Experimental results

Experiment gives Si (amorphous, film, hydrogenated a-Si:H, Si-implanted 1e14 cm-2) a Young's modulus of 108 GPa.
Experiment gives Si3N4 (ceramic, hot-pressed with 1 wt% magnesia) a Young's modulus of 310 GPa.
Experiment gives Al2O3 (ceramic) a Young's modulus of 342 GPa.
Experiment gives Nb (modulus in tension) a Young's modulus of 103 GPa.
Experiment gives Na (quasi-isotropic, 298 K) a Young's modulus of 4.81 GPa.
Experiment gives Mg2Al4Si5O18 (ceramic, cordierite, 97% dense) a Young's modulus of 132 GPa.
Experiment gives (ZrO2)0.92(Y2O3)0.08 (ceramic, cubic, 98% dense, microwave sintered) a Young's modulus of 210 GPa.
Experiments find that Mo (Im-3m, bcc) has a Young's modulus of 320 GPa.
Experiments find that Fe0.773Al0.227 has a Young's modulus of 158 GPa.
Experiment gives Ir a Young's modulus of 521.71 GPa.
Experiment gives SiC (ceramic, α, sintered) a Young's modulus of 400 GPa.
Experiments find that BeO (ceramic) has a Young's modulus of 310 GPa.
Experiment gives Cd (hexagonal) a Young's modulus of 50 GPa.
Experiments find that Co0.5128Al0.4850 (Pm-3m, polycrystal, B2, 783 K) has a Young's modulus of 263 GPa.
Experiments find that ZrO2 (ceramic) has a Young's modulus of 169 GPa.
Experiments find that Al (approximate, sample dependent) has a Young's modulus of 70 GPa.
Experiments find that CaF2 (Hill average of single-crystal constants, 273.1 K) has a Young's modulus of 110.7 GPa.
Experiments find that B4C (ceramic, commercial sintered ceramic, density 2.5 g/cm3) has a Young's modulus of 450 GPa.
Experiments find that Co has a Young's modulus of 199 GPa.
Experiment gives V (bcc, approximate value, 298 K) a Young's modulus of 137.9 GPa.
Experiment gives Cu (polycrystal, tough pitch copper) a Young's modulus of 117 GPa.
Experiment gives Al2O3 (R-3c, sapphire) a Young's modulus of 390 GPa.
Experiments find that Al85Ce5Ni10 (amorphous) has a Young's modulus of 60 GPa.
Experiment gives Fe a Young's modulus of 213.78 GPa.